Re3B is a metal, with no band gap. Ta2Re3 is a metal, with no band gap. What is the band gap of Hf5Re24? It has none, as it is a metal. ReSi1.75's band gap is 0.15 eV.